## CrSi (polycrystal, 423 K)
Measured results
thermal conductivity: 0.13 W/(cm K)